Laboratory data

When GeSe2 (GeSe2(h), GeS2(h) type) is measured, the unit cell is b = 16.796 Å. Researchers measured CsNdGeS4 (orthorhombic) and found that its unit cell is a = 6.519 Å, b = 6.78 Å, c = 17.784 Å. Researchers measured Al2O3 (θ) and found that its unit cell is a = 5.62 Å, b = 2.906 Å, c = 11.79 Å. Researchers measured Bi2Pb0.3Sr2Ca2Cu2.8Co0.2O10.2434 (ceramic, Bi-2223, nominal composition, sample also contains Bi-2212) and found that its unit cell is a = 5.447 Å, b = 5.361 Å, c = 37.149 Å. Researchers measured Pr2O3 (cubic D5_3) and found that its unit cell is a = 11.138 Å. When La1.06Fe4B4 (rare-earth sublattice subcell of composite structure, 298 K) is measured, the unit cell is c = 3.64 Å. When Mg2Al4Si5O18 (cordierite) is measured, the unit cell is a = 17.13 Å, b = 9.8 Å, c = 9.35 Å. When Ni52Mn26Ga22 (Fm-3m, L2_1, austenite, above room temperature) is measured, the unit cell is a = 5.835 Å.